Measured properties

GaSb (F-43m, zinc blende, for Se, 923 K) was studied experimentally, and its diffusion coefficient equals 1.37e-10 cm²/s.
As measured, AgCl (interdiffusion, about 5 mol% concentration difference, for Na, 573 K) is found to have a diffusion coefficient of 2.1e-10 cm²/s.
Nb (limiting interdiffusion coefficient at infinite dilution, for Ti, 1873 K) was studied experimentally, and its diffusion coefficient equals 2e-11 cm²/s.
Fe (from N2 gas, for N, 673 K) was studied experimentally, and its diffusion coefficient equals 1e-08 cm²/s.
As measured, Ti0.505Zr0.495 (intrinsic diffusion coefficient, for Ti, 1073 K) is found to have a diffusion coefficient of 3.2e-10 cm²/s.
CdS (approximate, temperature-independent region, isoconcentration experiment, for In, 573 to 723 K) was studied experimentally, and its diffusion coefficient equals 3e-14 cm²/s.
GaAs (for Zn, 1073 K) was studied experimentally, and its diffusion coefficient equals 6e-14 cm²/s.
Ag (polycrystal, for Ag, 1108 K) was studied experimentally, and its diffusion coefficient equals 8.51e-10 cm²/s.
Fe (Fm-3m, gamma, chemical diffusion, 0-2 at% Si, for Si, 1479 K) was studied experimentally, and its diffusion coefficient equals 4e-10 cm²/s.
Al2O3 (lattice diffusion, for Al, 1673 K) was studied experimentally, and its diffusion coefficient equals 4e-14 cm²/s.
Ni (γ, for O, 1273 K) was studied experimentally, and its diffusion coefficient equals 8e-09 cm²/s.
As measured, ZnSe (Se-rich anneal, approximate, below about 4e18 In per cm3, for In, 1023 K) is found to have a diffusion coefficient of 4e-11 cm²/s.
La0.6Sr0.4FeO3 (tracer, oxygen-deficient (3-delta), pO2 6.5 kPa, for O, 1273 K) was studied experimentally, and its diffusion coefficient equals 6e-07 cm²/s.
As measured, Fe (α, for C, 293 K) is found to have a diffusion coefficient of 2e-17 cm²/s.
Cu0.806Sb0.194 (polycrystal, δ, for Sb, 663 K) was studied experimentally, and its diffusion coefficient equals 3e-11 cm²/s.
As measured, AgBr (2-4 mol% Cd, for Cd, 672 K) is found to have a diffusion coefficient of 9e-07 cm²/s.
TiO2 (P42/mnm, rutile, for O, in the basal plane, 1079 K) was studied experimentally, and its diffusion coefficient equals 1.7e-15 cm²/s.
Ti0.9836Ni0.0164 (Im-3m, β, for Ti, 1333.15 K) was studied experimentally, and its diffusion coefficient equals 3.88e-09 cm²/s.
As measured, Co (for Co, 1423 K) is found to have a diffusion coefficient of 1.78e-11 cm²/s.
SrFe0.2Co0.8O3 (perovskite, oxygen vacancy diffusion coefficient, not tracer; oxygen-deficient, for O, 1143 K) was studied experimentally, and its diffusion coefficient equals 5e-06 cm²/s.
As measured, Si (for Fe, 1373 K) is found to have a diffusion coefficient of 4e-06 cm²/s.
As measured, Ta (α, tritium, for T, 298 K) is found to have a diffusion coefficient of 5e-07 cm²/s.
As measured, Si (volume part of profile, neutron-irradiated silicon, for La, 1093 K) is found to have a diffusion coefficient of 1.3e-14 cm²/s.
Ti (hcp, for C, 773 K) was studied experimentally, and its diffusion coefficient equals 3e-12 cm²/s.